Values from experiment

formula	static permittivity (experimental)
CaTiO3 (ceramic, at 10 kHz, pellet sintered at 1100 C, powder from oxalate pyrolysis, 298 K)	101
Sb2O3 (at 1.5-2 kHz, 298 K)	13
Pb0.4Ca0.6(MgNb2)0.3Sn0.1O3 (ceramic, at microwave frequency)	52
Ba4NdTiNb3O15 (ceramic, microwave frequency)	38
NH4H2PO4 (ADP, along a)	56
BN (F-43m, zincblende, 300 K)	6.8
NiNb2O6 (ceramic, at 6.5 GHz)	21
SrSO4 (celestite, along c)	8.3
PbMoO4 (tetragonal, in the basal plane)	34
LiGaO2 (constant strain, along b)	6
LiTaO3 (in the basal plane, 80 K)	39
ZnS (zincblende, clamped and unclamped)	8.3
Ca0.66La0.34Ti0.66Ga0.34O3 (ceramic, microwave)	48
Ba2NaNb5O15 (orthorhombic tungsten bronze, along b, 298 K)	228
MnNb2O6 (columbite, low frequency, along c, 298 K)	31
BN (ceramic, hexagonal, at 1 MHz, hot-pressed)	4
La0.7Ti0.9Al0.1O3 (ceramic, at microwave frequency)	63
CsH3(SeO3)2 (component 33, at 0.1 MHz, 273 K)	12
PbTiO3 (amorphous, film, sputtered on glass at 200 °C, 298 K)	120
BaTiO3 (perovskite)	1000
Nb2O5 (Pbam, T, axis 3, along orthogonal to needle axis and face normal)	73
Al2O3 (ceramic, 99.5% Al2O3, dense, at 8500 MHz, 298 K)	9.4
LiTaO3 (along c, 298 K)	43
MgO	9.9